Experimental results

Researchers measured CaSiO3 (wollastonite, at 10 kHz) and found that its static permittivity is 6.
When CaMg(CO3)2 (dolomite, at GHz frequency) is measured, the static permittivity is 6.8.
When Al6Si2O13 (ceramic, mullite, substrate ceramic, at 1 MHz) is measured, the static permittivity is 6.5.
Researchers measured CoO and found that its static permittivity is 11.
When GaAs (at 10 GHz, substrate) is measured, the static permittivity is 13.
Researchers measured As2Se3 (amorphous) and found that its static permittivity is 10.
Researchers measured EuO (at 23 GHz, 293 K) and found that its static permittivity is 24.
Researchers measured K2Sr9Nb20O60 (tetragonal tungsten bronze, polydomain, at 1 kHz, along c, 294 K) and found that its static permittivity is 1600.
Researchers measured Zn1.6Ti0.48Zr0.12Fe0.8O4 (α) and found that its static permittivity is 36.
When Ca(Dy0.5Nb0.5)O3 (ceramic, perovskite, microwave frequency) is measured, the static permittivity is 32.
Researchers measured Pb(Zn0.31Nb0.62Ti0.07)O3 (free (constant stress), eps33) and found that its static permittivity is 4000.
Researchers measured Ba3ZnTa2O9 (ceramic, complex perovskite, microwave frequency) and found that its static permittivity is 30.
When Hf2AlO5.5 (film, hafnium-aluminium oxide, Hf:Al ratio 2:1) is measured, the static permittivity is 12.
Researchers measured BN (film, i-BN) and found that its static permittivity is 4.
Researchers measured BaTiO3 (tetragonal, unclamped, in the basal plane) and found that its static permittivity is 3600.
When SiO2 (amorphous, film, thermally grown at 1000 C) is measured, the static permittivity is 3.9.